Q: What activation energy of diffusion has been measured for InAs (for Ge, 873 to 1173 K)?
A: 1.2 eV.